Reported measurements

Re (from tabulated Cp(T) polynomial fit, 298 K) by measurement -> heat capacity 25.907 J/(mol K)
PbSO4 (anglesite, 298 K) by measurement -> heat capacity 103.21 J/(mol K)
Er (hexagonal) by measurement -> heat capacity 28.4 J/(mol K)
SiO2 (300 K) by measurement -> heat capacity 44.77 J/(mol K)
MoS2 (P63/mmc, molybdenite, C7, 298.15 K) by measurement -> heat capacity 63.6 J/(mol K)
Li (273 K) by measurement -> heat capacity 23.09 J/(mol K)
CsBr (Pm-3m, CsCl structure, 300 K) by measurement -> heat capacity 51.8 J/(mol K)
PbO (yellow) by measurement -> heat capacity 46.8 J/(mol K)
Ca2SiO4 (γ, 298.15 K) by measurement -> heat capacity 126.8 J/(mol K)
U (room temperature or 0-100 C mean) by measurement -> heat capacity 27.9 J/(mol K)
Te (hexagonal, 298 K) by measurement -> heat capacity 25.6 J/(mol K)
CaO (Fm-3m, B1, 298.15 K) by measurement -> heat capacity 42.1 J/(mol K)
MoSi2 (298 K) by measurement -> heat capacity 63.9 J/(mol K)
Sb2O3 (298 K) by measurement -> heat capacity 101.34 J/(mol K)
Ru (291 K) by measurement -> heat capacity 25 J/(mol K)
Fe (298 K) by measurement -> heat capacity 25.08 J/(mol K)